According to lab measurements, Fe2F5(H2O)2 (powder, Fe3+, for Fe, 4.2 K) has an ordered moment of 4.9 μB.
According to lab measurements, Tb0.9Y0.1Co3B2 (for Tb, 6.5 K) has an ordered moment of 4.1 μB.
In the laboratory, Nd2Fe12Si2B (P42/mnm, 4g site, for Nd, 2 K) shows an ordered moment of 3.3 μB.
In the laboratory, CeAl2 (maximum value in modulated-moment structure, for Ce) shows an ordered moment of 0.89 μB.
According to lab measurements, Pr2Fe14B (P42/mnm, 8j2 site, for Fe, 77 K) has an ordered moment of 2.4 μB.
In the laboratory, Cr (approximate, magnetically ordered state, for Cr) shows an ordered moment of 0.4 μB.
According to lab measurements, Fe (Fm-3m, γ (fcc), γ-Fe precipitates in Cu-Fe alloy, approximate, for Fe) has an ordered moment of 0.7 μB.
According to lab measurements, CrS (C2/c, for Cr, 77 K) has an ordered moment of 3.4 μB.
In the laboratory, MnTiO3 (R-3, trigonal, for Mn, 4.2 K) shows an ordered moment of 4.5 μB.
In the laboratory, FePd3 (Pm-3m, AuCu3 type, for Pd) shows an ordered moment of 0.35 μB.
In the laboratory, Fe4N (Pm-3m, γ′, antiperovskite, Fe I corner site, for Fe) shows an ordered moment of 3 μB.
According to lab measurements, Fe3(PO4)2(H2O)8 (C2/m, vivianite, Fe_II site at 0,0.3898,0, for Fe, 4.2 K) has an ordered moment of 4.7 μB.